Values from experiment

Task: give the experimental result for GaP (F-43m, zincblende, 298.15 K).
Answer: heat capacity 44.1 J/(mol K)

Task: give the experimental result for Tl.
Answer: heat capacity 27.9 J/(mol K)

Q: What heat capacity has been measured for Se (amorphous, 300 K)?
A: 25.63 J/(mol K).

Task: give the experimental result for Ho (mean over 0-100 C, 273 to 373 K).
Answer: heat capacity 27 J/(mol K)